Reported measurements

composition, source, bond length [Å]
"Mg3Al2Si3O12 (mean Si-O distance in the silicate tetrahedra, for Si-O)", experimental, 1.635
"NiP2 (C2/c, PdP2 type, one of two distances, for P-P, 298 K)", experimental, 2.221
"KHF2 (F to F distance across F-H-F hydrogen bond, for F-F)", experimental, 2.26
HgTe (for Hg-Te), experimental, 2.78